Laboratory data

Task: give the experimental result for TbNiSn2 (LuNiSn2 type).
Answer: unit cell a = 16.06 Å, b = 4.42 Å, c = 14.61 Å

Task: give the experimental result for K2SO4 (arcanite).
Answer: unit cell a = 5.74 Å, b = 10.03 Å, c = 7.44 Å

Task: give the experimental result for SnO2 (tetragonal).
Answer: unit cell a = 4.72 Å, c = 3.16 Å

Q: What unit cell has been measured for LiFePO4 (powder, olivine, regenerated, 0.1287% Al impurity)?
A: a = 10.33 Å, b = 6.01 Å, c = 4.69 Å.

Q: What unit cell has been measured for CsCdDySe3 (orthorhombic, 153 K)?
A: a = 4.24 Å, b = 15.83 Å, c = 11.08 Å.

Q: What unit cell has been measured for Rb2Np(SeO3)2(HSeO3)2(H2O) (P4/mnc)?
A: a = 12.83 Å, c = 10.25 Å.

Task: give the experimental result for TbIr1.1Sn3.6 (cubic, approximate composition).
Answer: unit cell a = 13.78 Å

Q: What unit cell has been measured for La0.9Pb0.1Fe0.5Ti0.5O3 (powder, orthorhombic perovskite)?
A: a = 5.57 Å, b = 7.87 Å, c = 5.53 Å.

Task: give the experimental result for Ce (Fm-3m, fcc, 298 K).
Answer: unit cell a = 5.14 Å

Task: give the experimental result for Ca2.4Th0.6Zr2Fe2.93O12 (I41/acd, tetragonal garnet).
Answer: unit cell a = 12.75 Å, c = 12.76 Å

Q: What unit cell has been measured for ZrPd3 (P63/mmc, TiNi3 type)?
A: a = 5.62 Å, c = 9.25 Å.

Task: give the experimental result for Al45Cr7 (monoclinic).
Answer: unit cell b = 7.58 Å

Task: give the experimental result for WC (P-6m2, WC type).
Answer: unit cell a = 2.91 Å, c = 2.84 Å

Q: What unit cell has been measured for Zr2PdH1.94 (I4/mmm, MoSi2 type)?
A: a = 3.34 Å, c = 11.58 Å.

Task: give the experimental result for TlBr.
Answer: unit cell a = 3.98 Å

Q: What unit cell has been measured for Mo2N (fcc)?
A: a = 4.17 Å.

Task: give the experimental result for Mo2.06S3 (monoclinic).
Answer: unit cell a = 8.63 Å, b = 3.21 Å

Task: give the experimental result for BeAl2O4 (chrysoberyl).
Answer: unit cell a = 4.42 Å, b = 9.39 Å, c = 5.47 Å

Task: give the experimental result for CdCe6Si2S14 (hexagonal).
Answer: unit cell c = 5.71 Å

Q: What unit cell has been measured for As14Pt72Tl14 (P4/mmm, powder, TlAsPd5 type)?
A: a = 4.01 Å, c = 7.16 Å.

Q: What unit cell has been measured for Y2O3 (cubic cell)?
A: a = 10.6 Å.

Q: What unit cell has been measured for Ni0.750P0.185Sn0.065 (Fm-3m, C6Cr23 type, composition from microprobe)?
A: a = 11.11 Å.

Q: What unit cell has been measured for Pd2Hf0.75Y0.25Al (polycrystal, Heusler)?
A: a = 6.39 Å.

Q: What unit cell has been measured for Ca2(Al2SiO6)(OH)2 (I-43m, bicchulite)?
A: a = 8.82 Å.

Q: What unit cell has been measured for Ni(NH3)6Cl2 (Fm-3m, K2PtCl6 type (J11))?
A: a = 10.1 Å.

Task: give the experimental result for Mo5Ge3 (I4/mcm, W5Si3 type).
Answer: unit cell a = 9.84 Å, c = 4.97 Å

Q: What unit cell has been measured for NdFe11Ti (I4/mmm, ThMn12 type)?
A: a = 8.57 Å.

Task: give the experimental result for NaAlO2 (β).
Answer: unit cell a = 5.38 Å, b = 5.22 Å, c = 7.08 Å

Q: What unit cell has been measured for Pb (Fm-3m, fcc (A1), 99.99% purity, 293 K)?
A: a = 4.95 Å.

Task: give the experimental result for GaN (3C, 298 K).
Answer: unit cell a = 4.52 Å

Q: What unit cell has been measured for Ni0.543P0.162Sn0.295 (P63/mmc, Ni3Sn2 HT, InNi2 type, annealed at 850 C, composition by EPMA)?
A: a = 3.82 Å, c = 5.22 Å.

Q: What unit cell has been measured for La0.3Sr0.7FeO3 (Pm-3m, powder, cubic perovskite)?
A: a = 3.87 Å.